Reported measurements

Measurements on Pd3S (Ama2, orthorhombic high-temperature phase, quenched) yield a density of 9.58 g/cm³. By experiment, one obtains for FeNi2S4 (Fd-3m, violarite, calculated from X-ray cell) a density of 4.79 g/cm³. Measurements on ZrO2 (baddeleyite, specific gravity) yield a density of 5.89 g/cm³. By experiment, one obtains for BeCl2 (orthorhombic, 298 K) a density of 1.899 g/cm³. Measurements on SiO2 (alpha-quartz, theoretical full density) yield a density of 2.65 g/cm³. By experiment, one obtains for NbC (cubic) a density of 7.85 g/cm³. Measurements on Ti2AlN (hexagonal H phase, calculated from lattice parameters) yield a density of 4.29 g/cm³. By experiment, one obtains for ThBe2Si2O8 (monoclinic) a density of 4.63 g/cm³. By experiment, one obtains for Gd3Fe28.4V0.6 (C2/m, powder) a density of 7.991 g/cm³. By experiment, one obtains for Ca4Al2SO10(H2O)12 (monosulphate) a density of 1.95 g/cm³. By experiment, one obtains for Cu (99.99% pure, 298 K) a density of 8.9 g/cm³. By experiment, one obtains for Sr3MgNb2O9 (ceramic, hexagonal perovskite) a density of 5.378 g/cm³. Measurements on Mg (given as specific gravity, rounded) yield a density of 1.8 g/cm³. By experiment, one obtains for Nb2AlC (polycrystal) a density of 6.34 g/cm³. Measurements on SrZrO3 yield a density of 5.48 g/cm³. By experiment, one obtains for RuAl (Pm-3m, CsCl type (B2), theoretical density) a density of 7.87 g/cm³. By experiment, one obtains for GaSb2S3Se (monoclinic) a density of 5.2 g/cm³. Measurements on Sc2(SO4)3 (rhombohedral) yield a density of 2.579 g/cm³. By experiment, one obtains for LiNi0.8Co0.15Al0.05O2 a density of 4.8 g/cm³. Measurements on Ce2(SO4)3(H2O)5 (monoclinic, 298 K) yield a density of 3.17 g/cm³. Measurements on HfP2 yield a density of 8.165 g/cm³. Measurements on Ir(NH3)5(NO3)3 (291 K) yield a density of 2.515 g/cm³. By experiment, one obtains for Os (hcp, 293 K) a density of 22.5 g/cm³. Measurements on CI4 (P-43m, cubic) yield a density of 4.32 g/cm³. Measurements on Cr (rounded value, 298 K) yield a density of 7 g/cm³. Measurements on CuI (F-43m, marshite, sphalerite type, 299 K) yield a density of 5.71 g/cm³. By experiment, one obtains for Li3N (hexagonal, 298 K) a density of 1.27 g/cm³. By experiment, one obtains for Cr3P a density of 6.51 g/cm³. By experiment, one obtains for NiCo2O4 (Fd-3m, spinel) a density of 6.015 g/cm³. Measurements on NaCl yield a density of 2.161 g/cm³. By experiment, one obtains for NbN0.927 (cubic, 300 K) a density of 8.3 g/cm³. By experiment, one obtains for NbAl3 a density of 4.5 g/cm³.